As measured, WOCl4 is found to have a unit cell of a = 8.48 Å, c = 3.99 Å.
As measured, Fe3B2U (P6/mmm, CeCo3B2 type) is found to have a unit cell of a = 5.051 Å, c = 2.997 Å.